Measured properties

[measured] CaCO3 (R-3c, at 589 nm, calcite, mean refractive index over directions): refractive index = 1.6
[measured] (NH4)2FeCl5(H2O) (at 589 nm, kremersite, least principal value): refractive index = 1.8
[measured] Si: refractive index = 3.8
[measured] NiSO4(H2O)7 (at 589 nm, morenosite, greatest principal value): refractive index = 1.5